Experimental results

- Ni (Fm-3m, fcc, first term of two-exponential fit, for Ni, 879 to 1673 K): diffusion prefactor D0 (experimental) 0.85 cm²/s
- InAs (F-43m, zinc blende, for S, 873 to 1173 K): diffusion prefactor D0 (experimental) 6.78 cm²/s
- GaAs (F-43m, zincblende, for Ag): diffusion prefactor D0 (experimental) 25 cm²/s
- HgTe (for In, 473 to 573 K): diffusion prefactor D0 (experimental) 6e-06 cm²/s
- Sn (β, for Sn, 433 to 499 K): diffusion prefactor D0 (experimental) 7.7 cm²/s
- Fe (γ, for Fe): diffusion prefactor D0 (experimental) 0.65 cm²/s
- CuZn (β, beta brass, for Zn): diffusion prefactor D0 (experimental) 0.024 cm²/s
- Cu0.785Ni0.215 (for Ni, 1203 to 1386 K): diffusion prefactor D0 (experimental) 0.063 cm²/s
- CdO (at 1 atm O2, for O, 903 to 1128 K): diffusion prefactor D0 (experimental) 3800000 cm²/s
- W (for H, 1103 to 2403 K): diffusion prefactor D0 (experimental) 0.0041 cm²/s
- Fe (Im-3m, ferrite (bcc), from data below 75 C only, for C): diffusion prefactor D0 (experimental) 0.00167 cm²/s
- Si (neutral vacancy component, for Sb): diffusion prefactor D0 (experimental) 0.214 cm²/s